Values from experiment

composition, source, superconducting temperature [K]
"Nb3Si (amorphous, amorphous or highly disordered)", lab-measured, 3.9
"Nb3Sn (Pm-3n, A15, ordered crystalline state)", lab-measured, 18
"Bi0.26Tl0.74 (L1_2, ordering uncertain)", lab-measured, 4.15
TlBa2Ca3Cu4O11 (Tl-1234), lab-measured, 120
Nb0.45Ti0.55, lab-measured, 9.5
"Mo (pure, before implantation)", lab-measured, 0.9
"Ir0.91Se2 (Pa-3, pyrite, approximate, synthesized under high pressure)", lab-measured, 6.4
"FeS (tetragonal, approximate)", lab-measured, 5